Q: What Néel temperature has been measured for CrSe (P63/mmc, NiAs type)?
A: 279 K.

Task: give the experimental result for BiFeO3 (distorted perovskite).
Answer: Néel temperature 640 K

Task: give the experimental result for K2MnF4 (I4/mmm, K2NiF4 type).
Answer: Néel temperature 42.3 K

Task: give the experimental result for Ca3FeRhO6.
Answer: Néel temperature 12 K

Task: give the experimental result for FeSO4 (α).
Answer: Néel temperature 23.5 K

Q: What Néel temperature has been measured for TbNiAl2 (Cmcm, polycrystal, MgCuAl2 type, upper transition; second magnetic transition near 11.7 K)?
A: 20 K.

Q: What Néel temperature has been measured for Gd2Ti2O7 (Fd-3m, pyrochlore, upper of two zero-field magnetic transitions)?
A: 0.97 K.

Q: What Néel temperature has been measured for FeMnAs (P4/nmm, tetragonal)?
A: 463 K.

Task: give the experimental result for Fe0.87Co0.13S.
Answer: Néel temperature 680 K

Q: What Néel temperature has been measured for FeGe (P213, B20, helimagnetic ordering, bulk)?
A: 278 K.

Task: give the experimental result for DyVO4.
Answer: Néel temperature 3.066 K

Task: give the experimental result for Ta2Co4O9.
Answer: Néel temperature 21 K